Measured properties

According to lab measurements, SiO2 (quartz) has a static permittivity of 4.5.
In the laboratory, Pb(Ti0.48Zr0.52)O3 (ceramic, poled, along poling axis, constant strain) shows a static permittivity of 399.